Measured properties

| composition | band gap [eV], experimental |
|---|---|
| Ru2Si3 (HT, thermal gap) | 0.44 |
| ZnGeP2 (I-42d, chalcopyrite) | 2.05 |
| InSb (direct, 0 K) | 0.2 |
| Ga0.5In0.5P (F-43m, film, zincblende, disordered, photoluminescence, 300 K) | 1.9 |
| Si (approximate, rounded value) | 1.04 |
| Cu2S (direct, 300 K) | 1.2 |
| ZnS (F-43m, zincblende, direct, 298 K) | 3.58 |
| PbSe (direct, from K^2 against photon energy, optical absorption) | 0.29 |
| ZnSe (cubic, 300 K) | 2.67 |
| Mg2Si (Fm-3m, anti-fluorite) | 0.78 |
| MgO | 7.78 |
| Be0.6Zn0.4O (P63mc, film, wurtzite) | 5.01 |
| PbSe | 0.27 |
| Ag2SnSe3 (photoelectric measurements, 293 K) | 0.81 |
| V2O5 | 2.0 |
| As2S3 (amorphous, glass) | 2.5 |
| KI (from Wannier series limit, n=1 and 2 lines, optical exciton series) | 6.32 |
| C (Fd-3m, diamond) | 5.6 |
| K2Hg3Sn2S8 (α, orthorhombic) | 2.39 |
| SiC (α, 300 K) | 3.0 |
| CuIn0.76Ga0.24Se2 (film) | 1.16 |
| ScP (p to d gap) | 1.1 |
| MgTiO3 (R-3, geikielite) | 3.7 |
| K2Ag2GeSe4 (orthorhombic) | 2.0 |
| Si (indirect, 300 K) | 1.12 |
| HgO (photoconductivity) | 2.19 |
| Ti2O3 | 0.1 |
| GaSb (298 K) | 0.69 |
| Si (extrapolated to 0 K from fit of gap against temperature, 0 K) | 1.17 |
| Sm2Ti2S2O5 (approximate value) | 2.0 |
| SiC (P63mc, 6H, indirect, exciton energy gap (exciton binding energy not added), 4 K) | 3.02 |
| InP (direct, 300 K) | 1.34 |